As measured, Bi2Se3 (R-3m, density-of-states, from transport, extrapolated to band edge) is found to have an electron mass of 0.16 m_e.

As measured, Mg2Sn is found to have an electron mass of 1.17 m_e.

GaAs (central (Gamma) valley) was studied experimentally, and its electron mass equals 0.067 m_e.

As measured, Bi2Te3 (approximate) is found to have an electron mass of 0.45 m_e.

As measured, InSb (polaron) is found to have an electron mass of 0.014 m_e.

As measured, Si (density-of-states, low temperature) is found to have an electron mass of 1.026 m_e.

As measured, CdS (polaron, H parallel c, photon energy 0.289 meV, transverse, 1.3 K) is found to have an electron mass of 0.171 m_e.

Si (in plane of (100) surface, lowest inversion-layer subband, transverse) was studied experimentally, and its electron mass equals 0.19 m_e.

AlAs (transverse, 300 K) was studied experimentally, and its electron mass equals 0.19 m_e.

As measured, CdGeAs2 (I-42d, chalcopyrite, 300 K) is found to have an electron mass of 0.035 m_e.

As measured, AlSb (perpendicular to [100], corrected for nonparabolicity, transverse) is found to have an electron mass of 0.259 m_e.

Sn (α) was studied experimentally, and its electron mass equals 0.028 m_e.

InP (film, band-edge, conduction band minimum at zone centre) was studied experimentally, and its electron mass equals 0.0817 m_e.

Ge (conductivity (optical) mass, from mt and ml) was studied experimentally, and its electron mass equals 0.12 m_e.

Si (density-of-states, all valleys) was studied experimentally, and its electron mass equals 1.08 m_e.

As measured, InSb (2.1e+17 carriers per cm³, n-type, mass at Fermi level, nonparabolic band; measured at either 77 or 296 K) is found to have an electron mass of 0.023 m_e.